- Au (cF4): unit cell (lab-measured) a = 4.08 Å
- NdVO3 (perovskite, pseudocubic cell): unit cell (lab-measured) a = 3.89 Å
- DyCo3H4.3: unit cell (lab-measured) a = 5.24 Å, c = 26.37 Å
- TlCaBa2Cu2O7 (Tl-1122, tetragonal, nominal oxygen content, not determined): unit cell (lab-measured) c = 12.7 Å
- ZnWO4 (monoclinic): unit cell (lab-measured) a = 4.69 Å, b = 5.74 Å, c = 4.96 Å
- CsICl2 (R-3m, F5_1 type): unit cell (lab-measured) a = 6.33 Å, c = 12.21 Å
- Rh2MnIn (B2 (disordered Heusler), doubled cell, 2a of the B2 cell): unit cell (lab-measured) a = 6.29 Å
- BPO4 (I-4, high-cristobalite type): unit cell (lab-measured) c = 6.64 Å
- HoNi0.4Ge1.6 (P6/mmm, AlB2 type): unit cell (lab-measured) a = 4.08 Å, c = 3.96 Å
- Ga0.52Al0.48PO4 (291 K): unit cell (lab-measured) a = 4.92 Å, c = 11 Å
- Ho6Pb2Se11 (orthorhombic): unit cell (lab-measured) a = 4.06 Å
- Ca4ErO(BO3)3: unit cell (lab-measured) a = 8.07 Å, b = 16.01 Å, c = 3.53 Å